Reported measurements

When KSrBP2O8 (I-42d, bridging P-O(2) bond, for P-O) is measured, the bond length is 1.6 Å. Researchers measured SbCl3 (Pnma, β, two equivalent longer covalent bonds, for Sb-Cl) and found that its bond length is 2.4 Å. Researchers measured BaS5O6(H2O)2 (orthorhombic, terminal S-SO3 bonds, for S-S) and found that its bond length is 2.1 Å. Researchers measured VF3 (rhombohedral, for V-F) and found that its bond length is 1.9 Å. When BeO (bromellite, mean over BeO4 tetrahedron, for Be-O) is measured, the bond length is 1.6 Å. When NH4H2PO2 (Cmme, for P-O) is measured, the bond length is 1.5 Å. Researchers measured VOSO4(H2O)6 (P-1, shortest of four, for S-O, 120 K) and found that its bond length is 1.5 Å. When TiCl3 (γ, BiI3 type, for Ti-Cl) is measured, the bond length is 2.5 Å. When Cs2CrO4 (Pnma, for Cr-O) is measured, the bond length is 1.6 Å. When Po (Pm-3m, simple cubic, for Po-Po, 298 K) is measured, the bond length is 3.3 Å. Researchers measured U(Ni0.25Cu0.75)2Ge2 (I4/mmm, ThCr2Si2 type, for U-(Ni,Cu)) and found that its bond length is 3.2 Å. When ThOTe (P4/nmm, PbFCl type, for Th-Te) is measured, the bond length is 3.2 Å. When BaSn2S3 (Sn2 site, shortest of three bonds, for Sn-S) is measured, the bond length is 2.6 Å. Researchers measured PuFe2 (Fd-3m, Cu2Mg type, for Fe-Fe) and found that its bond length is 2.5 Å. Researchers measured DyCo2Si2 (I4/mmm, ThCr2Si2 type, for Co-Si) and found that its bond length is 2.3 Å. Researchers measured NaScSi2O6 (mean over SiO4 tetrahedra, for Si-O) and found that its bond length is 1.6 Å.